Laboratory data

- FeNiF5(H2O)2 (for Fe, 80 K): quadrupole splitting (experimental) 0.5 mm/s
- Fe(PO2Cl2)3 (for Fe, 123 K): quadrupole splitting (experimental) 0.18 mm/s
- Gd3Fe5O12 (Ia-3d, powder, garnet, 16a site, from magnetic sextet, for Fe): quadrupole splitting (experimental) 0.09 mm/s
- KFe3(SO4)2(OH)6 (powder, jarosite, K-rich natural mineral, Aso mine, for Fe, 290 K): quadrupole splitting (experimental) 1.2 mm/s